Experiments find that (NH4)2SbBr6 (I41/amd) has a unit cell of a = 10.66 Å, c = 21.52 Å. Experiments find that LiPr(SO4)2 (monoclinic, unique axis c) has a unit cell of a = 13.648 Å, b = 7.006 Å, c = 6.689 Å.